Values from experiment

## La72Ga28 (amorphous, from measured Tc and Debye temperature, mu*=0.1, McMillan)
Experimental results
electron–phonon coupling constant: 0.75

## In (tunnelling)
Experimental results
electron–phonon coupling constant: 0.83

## Cd (empirical value)
Experimental results
electron–phonon coupling constant: 0.42

## TaS2 (1T, nearly commensurate CDW phase, (001) surface, from Debye-Waller slope)
Experimental results
electron–phonon coupling constant: 0.91

## W
Experimental results
electron–phonon coupling constant: 0.26

## Pb (crystalline)
Experimental results
electron–phonon coupling constant: 1.6

## Zr (P63/mmc, hcp, Coulomb pseudopotential taken as 0.13, McMillan)
Experimental results
electron–phonon coupling constant: 0.41

## V3Ga0.5Sn0.5 (Pm-3n, A15)
Experimental results
electron–phonon coupling constant: 0.62